Laboratory data

## TlCaBa2Cu2O7 (P4/mmm, approximate maximum value)
Lab-measured results
superconducting temperature: 103 K

## Tl2Ba2CuO6 (polycrystal, Tl2201, maximum value, reached by reducing oxygen content)
Lab-measured results
superconducting temperature: 85 K